- Fe0.764Al0.236: resistivity (experimental) 90 μΩ cm
- Li (bcc, 298 K): resistivity (experimental) 9.5 μΩ cm
- Ga (orthorhombic, principal component rho22, 298 K): resistivity (experimental) 17 μΩ cm
- Zn (wire-table value, 273 K): resistivity (experimental) 5.8 μΩ cm